Measured properties

Pt (cubic) by measurement -> elastic constant C44 76.5 GPa
Nb (adiabatic, 298 K) by measurement -> elastic constant C44 28.7 GPa
Si (line source at 45 deg) by measurement -> elastic constant C44 84.2 GPa
CdTe by measurement -> elastic constant C44 20.4 GPa
RbCl (300 K) by measurement -> elastic constant C44 4.78 GPa
InP (F-43m, zincblende, 300 K) by measurement -> elastic constant C44 45.6 GPa
SiC (P63mc, 6H) by measurement -> elastic constant C44 161 GPa
Ag (Fm-3m, fcc, 600 K) by measurement -> elastic constant C44 40.7 GPa